Researchers measured CHf0.5Nb0.5 (Fm-3m, B1) and found that its superconducting temperature is 4.8 K.
Researchers measured Na0.34K0.01(H2O)1.33CoO2 (fully hydrated, onset, water content about 1.33) and found that its superconducting temperature is 4.5 K.
When LaIr2 (Laves) is measured, the superconducting temperature is 0.5 K.
When La7Ni3 (P63mc, Th7Fe3 type) is measured, the superconducting temperature is 2.4 K.
When Rh17S15 (cubic) is measured, the superconducting temperature is 5.8 K.
Researchers measured Cr2Ru and found that its superconducting temperature is 2.02 K.
Researchers measured Pb2Sr2La0.5Ca0.5Cu3O8 (Cmmm, approximate maximum value) and found that its superconducting temperature is 70 K.
Researchers measured LaFePO (approximate) and found that its superconducting temperature is 4 K.
Researchers measured B2OsSc (LuRuB2 type (oP16)) and found that its superconducting temperature is 1.34 K.
When AgTh2 (I4/mcm, C16) is measured, the superconducting temperature is 2.26 K.
Researchers measured V2Zr (C15 at room temperature, structurally transformed on cooling) and found that its superconducting temperature is 7.45 K.
Researchers measured Nb2PdS5 (C2/m) and found that its superconducting temperature is 6.6 K.
When Gd2Ba3Cu5O11 (Pmm2, maximum Tc, oxygen content 11-δ) is measured, the superconducting temperature is 16 K.
When GdMo6S8 (Chevrel phase) is measured, the superconducting temperature is 1.6 K.
When C8KHg (stage 2 graphite intercalation compound) is measured, the superconducting temperature is 1.9 K.
When BaGe3 (P63/mmc) is measured, the superconducting temperature is 4 K.
Researchers measured Hg2Ba2Y0.6Ca0.4Cu2O8 (approximate, about 40% Ca on Y site) and found that its superconducting temperature is 80 K.
Researchers measured CaC6 (graphite intercalation compound, ambient pressure) and found that its superconducting temperature is 11.5 K.
When PbMo6S8 is measured, the superconducting temperature is 15.6 K.
When YRu1.1Sn3.1 (face-centered-cubic phase III, onset) is measured, the superconducting temperature is 1.3 K.
Researchers measured ZrNi2Ga (Fm-3m, polycrystal, L2_1 Heusler, magnetic onset at 2.5 mT) and found that its superconducting temperature is 2.8 K.
Researchers measured PbTl0.075 and found that its superconducting temperature is 6.98 K.
Researchers measured Bi4O4S3 (zero resistance, sample with 4.5 K onset) and found that its superconducting temperature is 4.02 K.
Researchers measured ErRh4B4 (Ccce, orthorhombic LuRh4B4 type) and found that its superconducting temperature is 4.3 K.
Researchers measured Bi2Sr2Ca2Cu3O10 (Bi-2223) and found that its superconducting temperature is 105 K.
When Hg0.8V0.2Ba2CuO4 (1201, midpoint, as-synthesised) is measured, the superconducting temperature is 89 K.
Researchers measured CeCu2Si2 (1-2 at.% Cu excess, highest in series) and found that its superconducting temperature is 0.67 K.
When Co0.002Mo0.815Re0.185 is measured, the superconducting temperature is 5.8 K.
Researchers measured HgBa2Ca2Cu3O8 (oxygen excess delta) and found that its superconducting temperature is 135 K.
Researchers measured AuAl2 (fixed-point device reference value) and found that its superconducting temperature is 0.145 K.
Researchers measured NbN (film, 5 nm film on MgO, unpatterned, approximate) and found that its superconducting temperature is 9 K.
When Hg (solid, isotopic average mass 203.4) is measured, the superconducting temperature is 4.126 K.